According to lab measurements, La2S3 (γ) has a melting point of 2150 °C.
According to lab measurements, MnSO4(H2O)4 has a melting point of 30 °C.
In the laboratory, XeFSb2F11 (monoclinic) shows a melting point of 63 °C.
In the laboratory, GeF2 shows a melting point of 111 °C.
According to lab measurements, UN has a melting point of 2900 °C.
According to lab measurements, MgFe2O4 (Fd-3m, spinel, incongruent) has a melting point of 1750 °C.
In the laboratory, Ni80Cr20 (fcc) shows a melting point of 1400 °C.
According to lab measurements, YbBa2Cu3O7 (incongruent (peritectic decomposition), in air, oxygen content nominal) has a melting point of 950 °C.
In the laboratory, S2O7 shows a melting point of 0 °C.
In the laboratory, VSi2 shows a melting point of 1680 °C.
According to lab measurements, Se (hexagonal (grey, metallic)) has a melting point of 215 °C.
In the laboratory, Cs3FeCl5 shows a melting point of 524 °C.